| composition | thermal conductivity [W/(m K)], measured |
|---|---|
| Al2O3 (ceramic, 99.9% pure, MgO-doped, <0.1% porosity) | 30 |
| Al (173 K) | 239 |
| Zn (273 K) | 112 |
| ZrSiO4 (zircon, 0% porosity, 1473 K) | 4 |
| Y3Al5O12 (doped with 1.1 at.% Nd) | 13 |
| Au (1000 K) | 279 |
| GdVO4 (along c, 200 K) | 17 |
| RhAs3 (Im-3, skutterudite, 300 K) | 10 |
| Si3N4 (ceramic, with 1% MgO, 1273 K) | 14 |
| TiS2 (polycrystal, lattice part, textured bulk sample, in-plane (perpendicular to pressing direction), in the basal plane, 300 K) | 4.3 |
| Cd84Yb16 (quasicrystal, 298 K) | 9.4 |
| Cu0.706Zn0.294 (100 K) | 75 |